Reported measurements

- InP (cubic): zone-centre LO phonon (measured) 10.34 THz